Measured properties

- InP (infrared oscillator resonance, heavily doped): zone-centre TO phonon (measured) 9.09 THz
- ZrC (zone-centre optical mode, TO and LO not distinguished): zone-centre TO phonon (measured) 13 THz